Laboratory data

In the laboratory, LaNi4Fe (P6/mmm, for Fe, 298 K) shows a quadrupole splitting of 1.08 mm/s.
In the laboratory, CoFeF5(H2O)2 (Fe3+ site, for Fe, 76 K) shows a quadrupole splitting of 0.553 mm/s.
According to lab measurements, Y2Fe14B (4e site, for Fe, 298 K) has a quadrupole splitting of 0.14 mm/s.
In the laboratory, Fe6O4(OH)8CO3(H2O)3 (fully oxidised ferric carbonate green rust, Fe(III), distribution maximum, for Fe, 298 K) shows a quadrupole splitting of 0.98 mm/s.